Laboratory data

BaTiO3 (tetragonal, mean linear, averaged over directions, 273 to 373 K) by measurement -> linear thermal expansion coefficient 7 10⁻⁶/K
Se (trigonal, along c) by measurement -> linear thermal expansion coefficient -17.89 10⁻⁶/K
Rh (800 K) by measurement -> linear thermal expansion coefficient 10.8 10⁻⁶/K
Ta (Im-3m, bcc, 273 K) by measurement -> linear thermal expansion coefficient 6.57 10⁻⁶/K
LaAlO3 (fcc) by measurement -> linear thermal expansion coefficient 9.8 10⁻⁶/K
LiCaAlF6 (along a) by measurement -> linear thermal expansion coefficient 22 10⁻⁶/K
Al2O3 (sapphire, along c, 293 K) by measurement -> linear thermal expansion coefficient 5.6 10⁻⁶/K
Zr (293 K) by measurement -> linear thermal expansion coefficient 5.75 10⁻⁶/K
SiO2 (quartz, along c, 293 K) by measurement -> linear thermal expansion coefficient 7.4 10⁻⁶/K
BeO (ceramic, 773 to 1273 K) by measurement -> linear thermal expansion coefficient 9.7 10⁻⁶/K
CuInSe2 (I-42d, chalcopyrite, 300 K) by measurement -> linear thermal expansion coefficient 6.6 10⁻⁶/K
Pt (96.2 K) by measurement -> linear thermal expansion coefficient 6.66 10⁻⁶/K
HfC0.99 (Fm-3m, B1, 298 K) by measurement -> linear thermal expansion coefficient 6.6 10⁻⁶/K
NbSi2 by measurement -> linear thermal expansion coefficient 8.6 10⁻⁶/K
Cu (drawn) by measurement -> linear thermal expansion coefficient 16.7 10⁻⁶/K
Cu (99.9% purity, 293 to 573 K) by measurement -> linear thermal expansion coefficient 17 10⁻⁶/K
Zr (commercial purity, 298 K) by measurement -> linear thermal expansion coefficient 5.22 10⁻⁶/K
Au0.99Pt0.01 (composition converted from wt%, 238 K) by measurement -> linear thermal expansion coefficient 14.2 10⁻⁶/K
SiC (ceramic, indicative value, 298 to 1273 K) by measurement -> linear thermal expansion coefficient 4.7 10⁻⁶/K
La2Mg3(NO3)12(H2O)24 (trigonal, along c, 80 K) by measurement -> linear thermal expansion coefficient 35.8 10⁻⁶/K
Fe2SiO4 (473 K) by measurement -> linear thermal expansion coefficient 9 10⁻⁶/K
In2W3O12 (ceramic, monoclinic, average linear, 300 to 522 K) by measurement -> linear thermal expansion coefficient 16.51 10⁻⁶/K
SiC (ceramic, hot pressed, typical of literature values, 293 to 1273 K) by measurement -> linear thermal expansion coefficient 4.55 10⁻⁶/K
Cu (373 to 673 K) by measurement -> linear thermal expansion coefficient 18.16 10⁻⁶/K
GaN (along a, 100 K) by measurement -> linear thermal expansion coefficient 1.2 10⁻⁶/K
C (polycrystal, graphite) by measurement -> linear thermal expansion coefficient 3 10⁻⁶/K
VB2 by measurement -> linear thermal expansion coefficient 7.56 10⁻⁶/K
Mo (298 K) by measurement -> linear thermal expansion coefficient 5 10⁻⁶/K
Zn2GeO4 (phenacite type, average over axes, 300 K) by measurement -> linear thermal expansion coefficient 0.7 10⁻⁶/K
Si3N4 (ceramic, α, hot pressed) by measurement -> linear thermal expansion coefficient 3.1 10⁻⁶/K
Si3N4 (ceramic, hot-pressed, density 3.12 g/cm3, 298 to 1273 K) by measurement -> linear thermal expansion coefficient 2.6 10⁻⁶/K
TiC (ceramic) by measurement -> linear thermal expansion coefficient 8.46 10⁻⁶/K